According to lab measurements, TiC (ceramic) has a density of 4.78 g/cm³.

In the laboratory, CuB(OH)4Cl (P4/n, bandylite, measured specific gravity) shows a density of 2.81 g/cm³.

In the laboratory, Pb2U5O17(H2O)4 (curite, natural mineral specimen) shows a density of 7.192 g/cm³.

In the laboratory, Mg (close-packed hexagonal, 293 K) shows a density of 1.74 g/cm³.

In the laboratory, LiZnPO4(H2O) (Pna21, powder, zeolite ABW type, calculated from X-ray cell, 298 K) shows a density of 2.86 g/cm³.

In the laboratory, Fe3O4 (inverse spinel) shows a density of 5.197 g/cm³.

In the laboratory, SiO2 (amorphous, silica glass) shows a density of 2.21 g/cm³.

According to lab measurements, Zn2TiO4 (spinel) has a density of 5.12 g/cm³.

According to lab measurements, SiC (F-43m, β, zincblende) has a density of 3.211 g/cm³.

According to lab measurements, Zn(NH2)2 (powder, amorphous, 298 K) has a density of 2.13 g/cm³.

In the laboratory, Mn3O4 (α) shows a density of 4.72 g/cm³.

According to lab measurements, Zn2(AsO4)(OH) (Pnnm, adamite, natural, Thasos, near-pure analysis) has a density of 4.484 g/cm³.

In the laboratory, CaAl2Si6O16(H2O)5 (P21, goosecreekite) shows a density of 2.23 g/cm³.

According to lab measurements, Ca2Mn3(PO4)3O2(H2O)3 (P21/c, pararobertsite, calculated from X-ray cell) has a density of 3.21 g/cm³.

According to lab measurements, LiAlH4 (monoclinic) has a density of 0.9 g/cm³.

According to lab measurements, ZrBr4 (cubic) has a density of 3.98 g/cm³.

In the laboratory, SiO2 (tridymite, approximate, theoretical density) shows a density of 2.3 g/cm³.

According to lab measurements, Mg1.64Fe1.36(PO4)2(OH)0.15(H2O)7.85 (C2/m, baricite) has a density of 2.42 g/cm³.

In the laboratory, U (γ, 1373 K) shows a density of 17.56 g/cm³.

According to lab measurements, CeO2 has a density of 7.1 g/cm³.

In the laboratory, LiFe5O8 (P4332, inverse spinel) shows a density of 4.752 g/cm³.

In the laboratory, Fe (α) shows a density of 7.87 g/cm³.

According to lab measurements, Mo2B (tetragonal, 298 K) has a density of 9.2 g/cm³.

In the laboratory, Al2SiO4F2 (topaz, F end member) shows a density of 3.56 g/cm³.

According to lab measurements, Y3Si3O10(OH) (P21/c, thalenite, X-ray density, natural mineral) has a density of 4.25 g/cm³.

In the laboratory, Ce2(SeO4)3 (rhombic) shows a density of 4.456 g/cm³.

In the laboratory, Al2O3 (specific gravity) shows a density of 3.98 g/cm³.

In the laboratory, RaBr2 (given as specific gravity) shows a density of 5.79 g/cm³.

In the laboratory, Au (293 K) shows a density of 19.26 g/cm³.

According to lab measurements, Ca2NaH(SiO3)3 (pectolite) has a density of 2.88 g/cm³.

In the laboratory, BN (amorphous) shows a density of 1.74 g/cm³.

In the laboratory, Cu (cubic, 298 K) shows a density of 8.96 g/cm³.